Values from experiment

formula & method & Curie-Weiss temperature [K] \\
\hline
ErMn6Al6 (I4/mmm, ThMn12 type) & experiment & -4 \\